BaO (Fm-3m, NaCl type, 298 K) by measurement -> formation enthalpy -582 kJ/mol
MgSiO3 (enstatite (α1), 298 K) by measurement -> formation enthalpy -1550 kJ/mol
YCl3 (298 K) by measurement -> formation enthalpy -974.3 kJ/mol
BaTe by measurement -> formation enthalpy -269.6 kJ/mol
Fe2O3 (hematite, 298 K) by measurement -> formation enthalpy -825.6 kJ/mol
Mn2O3 (Sc2O3 type, 298 K) by measurement -> formation enthalpy -957 kJ/mol
InSe (rhombohedral, 298 K) by measurement -> formation enthalpy -118 kJ/mol
AuCl3 (monoclinic, 298 K) by measurement -> formation enthalpy -118.4 kJ/mol
Ni2Al3 (298 K) by measurement -> formation enthalpy -282.42 kJ/mol
CdSO4 (298 K) by measurement -> formation enthalpy -926.17 kJ/mol
Cu2O (298 K) by measurement -> formation enthalpy -170 kJ/mol
Cu3SbSe3 (298 K) by measurement -> formation enthalpy -164 kJ/mol
HgTe by measurement -> formation enthalpy -33.89 kJ/mol
SiSe2 (298.15 K) by measurement -> formation enthalpy -177.6 kJ/mol
SiC (F-43m, β, 298 K) by measurement -> formation enthalpy -69.1 kJ/mol
KO2 (298 K) by measurement -> formation enthalpy -285 kJ/mol
NaAlSi3O8 (high albite, 298.15 K) by measurement -> formation enthalpy -3924.8 kJ/mol
Mg3Si2O5(OH)4 (chrysotile, 298 K) by measurement -> formation enthalpy -4366 kJ/mol
SrS (298 K) by measurement -> formation enthalpy -452.6 kJ/mol
In(NO3)3 (298.15 K) by measurement -> formation enthalpy -632 kJ/mol
C (Fd-3m, diamond, 298.15 K) by measurement -> formation enthalpy 1.8 kJ/mol
Al2O3 (R-3c, corundum, internally consistent dataset, optimised value, 298 K) by measurement -> formation enthalpy -1675.7 kJ/mol
Na2TiO3 (A, 298 K) by measurement -> formation enthalpy -1576.1 kJ/mol
ZnS (hexagonal (β)) by measurement -> formation enthalpy -195 kJ/mol
CaB4O7 (298 K) by measurement -> formation enthalpy -3488 kJ/mol
Ag2CO3 (P21, monoclinic, 298 K) by measurement -> formation enthalpy -505.8 kJ/mol
As2O3 (clauderite, 298 K) by measurement -> formation enthalpy -654.8 kJ/mol
NaCN (III, 298.15 K) by measurement -> formation enthalpy -90.7 kJ/mol
SbI3 (298 K) by measurement -> formation enthalpy -100 kJ/mol
NaOH (orthorhombic, 298 K) by measurement -> formation enthalpy -425.9 kJ/mol
CaSiO3 (298 K) by measurement -> formation enthalpy -1630 kJ/mol
NbC (Fm-3m, NaCl type) by measurement -> formation enthalpy -138.2 kJ/mol